Reported measurements

Researchers measured CaMg2 (hexagonal) and found that its melting point is 990 K.
Researchers measured NiS2 (cubic) and found that its melting point is 1280 K.
When Pt (fcc) is measured, the melting point is 2046 K.
Researchers measured Cl2 (tetragonal) and found that its melting point is 172.12 K.
When Al4C3 is measured, the melting point is 2470 K.
When V2O3 (hexagonal) is measured, the melting point is 2261 K.
Researchers measured CsNO3 (cubic) and found that its melting point is 679 K.
Researchers measured BiCl3 and found that its melting point is 502 K.
Researchers measured H2 (solid) and found that its melting point is 13.76 K.
When W2C (hexagonal, approximate) is measured, the melting point is 3050 K.
When Ca10(PO4)6F2 (apatite) is measured, the melting point is 1933 K.
Researchers measured V (bcc) and found that its melting point is 2160 K.
Researchers measured SnTe (maximum melting point) and found that its melting point is 1080 K.
Researchers measured InAs (F-43m, zincblende) and found that its melting point is 1221 K.
Researchers measured SeO2 (above the 1 atm sublimation point of 601 K) and found that its melting point is 613 K.
Researchers measured ZnS (sublimes before melting at normal pressure) and found that its melting point is 1991 K.
When SrFCl (P4/nmm, PbFCl type) is measured, the melting point is 1235 K.
Researchers measured HfO2 and found that its melting point is 3090 K.
When Ar (solid, normal freezing point at 1 atm) is measured, the melting point is 83.8 K.
Researchers measured KCN (cubic) and found that its melting point is 895 K.
When O2 (solid) is measured, the melting point is 54.5 K.
Researchers measured CsBr and found that its melting point is 909.15 K.
Researchers measured Sn (β) and found that its melting point is 504.9 K.
When O (γ, triple point) is measured, the melting point is 54.361 K.